| composition | linear thermal expansion coefficient [10⁻⁶/K], measured |
|---|---|
| CdLi (400 K) | 40 |
| ZnF2 | 9.8 |
| Al (293 to 473 K) | 24.4 |
| BeO (ceramic, 298 to 423 K) | 7.6 |